{"formula": "Cr(OH)3 (298 K)", "source": "lab-measured", "formation enthalpy [kcal/mol]": -242.2}
{"formula": "NbBr5", "source": "lab-measured", "formation enthalpy [kcal/mol]": -135.2}
{"formula": "SnO2 (crystalline)", "source": "lab-measured", "formation enthalpy [kcal/mol]": -137.2}
{"formula": "HgO", "source": "lab-measured", "formation enthalpy [kcal/mol]": -20.7}
{"formula": "YbCl2 (298 K)", "source": "lab-measured", "formation enthalpy [kcal/mol]": -181.8}
{"formula": "Kr(H2O)5 (solid, 298 K)", "source": "lab-measured", "formation enthalpy [kcal/mol]": -357.1}
{"formula": "Nb2C (298 K)", "source": "lab-measured", "formation enthalpy [kcal/mol]": -44.5}
{"formula": "NaV6O15 (298 K)", "source": "lab-measured", "formation enthalpy [kcal/mol]": -1200}